KH2PO4 (298 K) | experimental | density 2.3 g/cm³
MoCl2 (amorphous, 298 K) | experimental | density 3.7 g/cm³
Fe0.98Ge0.02 (α solid solution, heat treated at 1000 C) | experimental | density 7.9 g/cm³
Al2O3 (polycrystal, fully dense) | experimental | density 4 g/cm³
InPO4 (orthorhombic, calculated from lattice parameters) | experimental | density 4.9 g/cm³
CoAs2 (safflorite) | experimental | density 7.5 g/cm³
CaCO3 (R-3c, calcite, specific gravity of natural mineral) | experimental | density 2.7 g/cm³
LiB3O5 | experimental | density 2.4 g/cm³
Y (298 K) | experimental | density 4.5 g/cm³
Si (diamond cubic, 293 K) | experimental | density 2.3 g/cm³
SiO2 (amorphous, fused quartz sheet) | experimental | density 2.2 g/cm³
TiO2 (I41/amd, anatase, printed as specific gravity) | experimental | density 3.9 g/cm³
(NH4)2S2O8 (listed as specific gravity) | experimental | density 2 g/cm³
SiC (P63mc, wurtzite, listed c/a implies six-layer (6H) cell) | experimental | density 3.2 g/cm³
TiAl (P4/mmm, γ) | experimental | density 3.8 g/cm³
Al (polycrystal, microwave-sintered pellet) | experimental | density 2.7 g/cm³
Na2Fe5Si8O22(OH)2 (C2/m, riebeckite) | experimental | density 3.4 g/cm³
LiMn2O4 (spinel) | experimental | density 4.2 g/cm³
KCa12(SiO4)4(SO4)2O2F (nabimusaite, trigonal, directly measured) | experimental | density 2.9 g/cm³
TmBr3 | experimental | density 5 g/cm³
NaCa2Al5Si5O20(H2O)6 (Pnn2, thomsonite) | experimental | density 2.3 g/cm³
TaN | experimental | density 14 g/cm³
As2O3 (Fd-3m, arsenolite, X-ray density from cell volume) | experimental | density 3.9 g/cm³
NiO | experimental | density 6.7 g/cm³